Researchers measured Zr (hexagonal) and found that its unit cell is a = 3.23 Å, c = 5.13 Å. Researchers measured (GaAs)0.75(Si2)0.25 (film, metastable epitaxial alloy on GaAs (100)) and found that its unit cell is a = 5.601 Å. When Pb3As4S9 (baumhauerite) is measured, the unit cell is a = 22.74 Å, b = 8.33 Å, c = 7.89 Å. When Na0.82WO3 (Pm-3m, cubic perovskite) is measured, the unit cell is a = 3.846 Å. Researchers measured Cu3Sn (D0_a) and found that its unit cell is a = 5.529 Å. Researchers measured SeCl4 (monoclinic) and found that its unit cell is a = 16.46 Å, b = 9.73 Å, c = 14.93 Å. Researchers measured Y1.5Ce0.5PbSi2S8 (trigonal) and found that its unit cell is a = 8.885 Å, c = 26.169 Å. When AlPS4 (α, tetragonal) is measured, the unit cell is a = 5.657 Å, c = 9.22 Å. Researchers measured PbVO2(SeO3)F (orthorhombic) and found that its unit cell is a = 9.812 Å, b = 8.147 Å, c = 13.026 Å. Researchers measured TiO (powder, cubic, quenched from 1000 C, vacancy-containing, 298 K) and found that its unit cell is a = 4.177 Å. Researchers measured SrTiO3 (undoped reference crystal) and found that its unit cell is a = 3.906 Å. When CaC2 (cubic, pyrite-like, 750 K) is measured, the unit cell is a = 5.88 Å. When GdRuSi (P4/nmm, powder, CeFeSi type, 298 K) is measured, the unit cell is a = 4.192 Å, c = 6.602 Å. Researchers measured Ga2O3 (R-3c, α, D5_1 type) and found that its unit cell is a = 4.96 Å, c = 13.42 Å. Researchers measured (UO2)(MoO3OH)2(H2O)(H2O) (iriginite) and found that its unit cell is a = 12.77 Å, b = 6.715 Å, c = 11.53 Å. Researchers measured NaAl(H2O)6(SO4)2(H2O)5 (mendozite) and found that its unit cell is a = 21.75 Å, b = 9.11 Å, c = 8.3 Å.